Reported measurements

[experimental] NiI2 (hexagonal): unit cell = c = 19.6 Å
[experimental] Pb(Ni0.3333Sb0.6667)0.07(Zr0.52Ti0.48)0.93O3 (powder, tetragonal perovskite, calcined powder, coexisting rhombohedral phase): unit cell = a = 4.039 Å, c = 4.098 Å